SiC (3C, 298 K) was studied experimentally, and its thermal conductivity equals 5 W/(cm K).
As measured, Al2O3 (α, 673 K) is found to have a thermal conductivity of 0.13 W/(cm K).